Reported measurements

| composition | Vickers hardness [kgf/mm²], lab-measured |
|---|---|
| WC ((0001) face, hexagonal, 50 kg load) | 2200 |
| ThC (rock salt) | 1000 |
| Er (polycrystal, approximate, evaluated value, 298 K) | 70 |
| Pt (Fm-3m, fcc, as-cast) | 43 |
| Fe (polycrystal, Armco iron (commercial purity), 50 kg load) | 71 |